Laboratory data

Eu (0 K) by measurement -> cohesive energy 177.1 kJ/mol
ZnCl2 (enthalpy at 298 K, per formula unit, 298.15 K) by measurement -> cohesive energy 789.14 kJ/mol
W (atomization enthalpy at 25 C, 298 K) by measurement -> cohesive energy 849.4 kJ/mol
Cu (standard enthalpy of atomisation from the element's standard state, not 0 K energy) by measurement -> cohesive energy 337.6 kJ/mol
Mg(OH)2 (298 K) by measurement -> cohesive energy 2005.9 kJ/mol
Kr (solid, sublimation heat) by measurement -> cohesive energy 10.68 kJ/mol
Nd (standard enthalpy of atomization) by measurement -> cohesive energy 328 kJ/mol
Cu by measurement -> cohesive energy 337.5 kJ/mol
Yb (standard enthalpy of atomization) by measurement -> cohesive energy 152.1 kJ/mol
WO3 (atomisation enthalpy at 298 K, 298 K) by measurement -> cohesive energy 2439.8 kJ/mol
Ru (sublimation enthalpy to atoms) by measurement -> cohesive energy 650.6 kJ/mol
C (graphite, enthalpy of atomization from standard state, 298 K) by measurement -> cohesive energy 715 kJ/mol
Be (sublimation enthalpy to monatomic gas at 298 K, 298 K) by measurement -> cohesive energy 324.3 kJ/mol
Ba (enthalpy of atomisation at 298 K, 298.15 K) by measurement -> cohesive energy 180 kJ/mol
Co (sublimation enthalpy at 25 C, 298 K) by measurement -> cohesive energy 439 kJ/mol
Cs (atomization enthalpy of standard state, 298 K) by measurement -> cohesive energy 78.2 kJ/mol